Experimental results

Researchers measured SrF2 (anion Frenkel, for F) and found that its Frenkel pair formation energy is 2.3 eV. Researchers measured BaF2 (Fm-3m, fluorite, anion Frenkel formation enthalpy, for F) and found that its Frenkel pair formation energy is 1.9 eV.